Experimental results

## Sn (β, 298 K)
Experimental results
standard entropy: 12.3 cal/(mol K)